Reported measurements

Q: What isomer shift has been measured for Fe3O4 (spinel, A site Fe3+, relative to metallic Fe, for Fe, 298 K)?
A: 0.28 mm/s.

Task: give the experimental result for NpO2 (237Np, against Th(Am) source, for Np, 4.2 K).
Answer: isomer shift 3.5 mm/s